Table 6. Band gap of some solids
Material	Eg (eV)
tritellurium dichloride (Te3Cl2)	1.52
TeI (α)	1.32